Laboratory data

Task: give the experimental result for EuH1.9.
Answer: Curie-Weiss temperature 25 K

Task: give the experimental result for ErNi2P2.
Answer: Curie-Weiss temperature 4 K

Q: What Curie-Weiss temperature has been measured for UBe13?
A: -68 K.

Q: What Curie-Weiss temperature has been measured for KO2 (III)?
A: -44 K.

Task: give the experimental result for PrNi2B2C (average over directions, fit 100-300 K).
Answer: Curie-Weiss temperature -44 K

Q: What Curie-Weiss temperature has been measured for Cs2NaTbCl6 (fit 25-75 K)?
A: -7.51 K.

Task: give the experimental result for Gd0.99S1.05.
Answer: Curie-Weiss temperature -97 K

Q: What Curie-Weiss temperature has been measured for DyMnB4 (Pbam, YCrB4 type, Curie-Weiss fit below 200 K)?
A: 27 K.

Q: What Curie-Weiss temperature has been measured for ErCo1.85V0.15H3.8 (Fd-3m, MgCu2 type)?
A: -6 K.

Q: What Curie-Weiss temperature has been measured for GdIrSi3?
A: -30 K.

Task: give the experimental result for CoO (Curie-Weiss law poorly obeyed).
Answer: Curie-Weiss temperature -300 K

Q: What Curie-Weiss temperature has been measured for TbMn6Al6 (I4/mmm, ThMn12 type)?
A: -26 K.

Task: give the experimental result for Cr0.85S (approximate, fit above 400 K).
Answer: Curie-Weiss temperature -650 K

Task: give the experimental result for Eu0.96Fe4Sb12 (filled skutterudite).
Answer: Curie-Weiss temperature -18 K

Q: What Curie-Weiss temperature has been measured for Ba2YMoO6 (Fm-3m, double perovskite)?
A: -91 K.

Q: What Curie-Weiss temperature has been measured for DyMn6Al6 (I4/mmm, ThMn12 type)?
A: -7 K.

Q: What Curie-Weiss temperature has been measured for NdCo2B2?
A: 0 K.

Task: give the experimental result for CdCr2Se4 (Fd-3m, spinel).
Answer: Curie-Weiss temperature 190 K

Q: What Curie-Weiss temperature has been measured for Mn0.33TaS2 (P6322)?
A: 112 K.

Q: What Curie-Weiss temperature has been measured for MnCrO3 (triclinically distorted ilmenite type)?
A: -380 K.

Q: What Curie-Weiss temperature has been measured for MnCr2S4 (Fd-3m, spinel, Curie-Weiss fit above about 350 K)?
A: -27 K.

Q: What Curie-Weiss temperature has been measured for FeI2 (P-3m1, CdI2 type, in the basal plane)?
A: -24 K.

Q: What Curie-Weiss temperature has been measured for Fe0.13Au0.87 (approximate, spin-glass alloy)?
A: 17 K.

Q: What Curie-Weiss temperature has been measured for Gd5Rh3?
A: 98 K.

Task: give the experimental result for V4O7 (fit above the metal-insulator transition).
Answer: Curie-Weiss temperature -20 K

Q: What Curie-Weiss temperature has been measured for Pr3Ga5SiO14 (P321, langasite)?
A: -2.6 K.

Task: give the experimental result for Mn2P2O7 (polycrystal).
Answer: Curie-Weiss temperature -13 K

Q: What Curie-Weiss temperature has been measured for DyBa2Cu3O7 (orthorhombic 1-2-3)?
A: -12.1 K.

Task: give the experimental result for NiF2 (P42/mnm, rutile).
Answer: Curie-Weiss temperature -116 K

Task: give the experimental result for KMnF4 (powder).
Answer: Curie-Weiss temperature -45 K

Q: What Curie-Weiss temperature has been measured for Fe0.96O (Curie-Weiss fit, 970-1500 K)?
A: -60 K.

Q: What Curie-Weiss temperature has been measured for NdAgSi (P6/mmm, AlB2 type)?
A: 17 K.